Reported measurements

As measured, Fe3Se4 (C2/m, powder, monoclinic, pseudo NiAs type, X-ray density from cell, 293 K) is found to have a density of 6.52 g/cm³.